Q: What Néel temperature has been measured for YVO3 (perovskite)?
A: 110 K.

Task: give the experimental result for IrMn (P4/mmm, L1_0).
Answer: Néel temperature 1145 K